Values from experiment

Q: What unit cell has been measured for LiZnVO4 (Fd-3m, spinel, high-pressure spinel form)?
A: a = 8.31 Å.

Q: What unit cell has been measured for CaCeMg2AlSi3O11F(OH) (dollaseite-(Ce), natural mineral, mixed rare earths)?
A: a = 8.93 Å, b = 5.72 Å, c = 10.18 Å.

Q: What unit cell has been measured for Mn1.85Cu0.15Sb (P4/nmm, Cu2Sb type, ferrimagnetic state at exchange inversion temperature, 239 K)?
A: c = 6.51 Å.

Task: give the experimental result for Li0.09Mn0.91Te (P63/mmc, NiAs type).
Answer: unit cell a = 4.14 Å, c = 6.7 Å

Task: give the experimental result for SiC (R3m, carborundum I (B7)).
Answer: unit cell a = 3.1 Å, c = 38.03 Å

Q: What unit cell has been measured for Li0.42Zn0.27Ti0.11Mn0.1Fe2.1O4 (Fd-3m, ceramic, spinel, no sintering additive, sintered at 900 C)?
A: a = 8.35 Å.

Q: What unit cell has been measured for Th (Im-3m, β, bcc (A2), 1673 K)?
A: a = 4.12 Å.

Q: What unit cell has been measured for HfB?
A: a = 4.62 Å.

Q: What unit cell has been measured for FeNb2O6 (ferrocolumbite, tantalite type)?
A: a = 5.73 Å, b = 14.24 Å, c = 5.08 Å.

Q: What unit cell has been measured for ErMn2O5 (298 K)?
A: a = 7.24 Å, b = 8.4 Å, c = 5.66 Å.

Task: give the experimental result for Al2Si2O7 (metakaolinite).
Answer: unit cell c = 6.85 Å

Task: give the experimental result for Tm6MnSi2S14 (hexagonal structure).
Answer: unit cell a = 9.71 Å, c = 5.65 Å

Task: give the experimental result for CuN3 (I41/a, tetragonal, 298 K).
Answer: unit cell a = 8.65 Å, c = 5.59 Å

Task: give the experimental result for Nb79.8Sn20.2 (Pm-3n, polycrystal, β-W structure (A15), hot-pressed and annealed; nominal composition inferred from lattice parameter, 298 K).
Answer: unit cell a = 5.28 Å

Q: What unit cell has been measured for MoC (hexagonal)?
A: a = 2.93 Å, c = 10.97 Å.

Q: What unit cell has been measured for ZrSiO4 (I41/amd, zircon)?
A: a = 6.55 Å, c = 5.95 Å.

Q: What unit cell has been measured for MoSe2 (R3m, 3R)?
A: a = 3.3 Å.

Q: What unit cell has been measured for Ba(Mg0.5Os0.5)O3 (perovskite, (NH4)3FeF6 type)?
A: a = 8.08 Å.

Task: give the experimental result for Np (Im-3m, γ, 873 K).
Answer: unit cell a = 3.52 Å

Task: give the experimental result for Al2(OH)2GeO4.
Answer: unit cell a = 5.42 Å, b = 8.25 Å, c = 9.3 Å

Task: give the experimental result for Si3N4 (P31c, α).
Answer: unit cell a = 7.76 Å, c = 5.61 Å

Q: What unit cell has been measured for CeVO3 (tetragonal)?
A: a = 5.52 Å, c = 7.81 Å.

Task: give the experimental result for AgMo6S8 (rhombohedral Chevrel phase).
Answer: unit cell a = 9.31 Å, c = 10.83 Å

Task: give the experimental result for Sr4Nd6Si6O24(OH)2 (apatite, hydrothermally synthesized).
Answer: unit cell a = 9.62 Å, c = 7.1 Å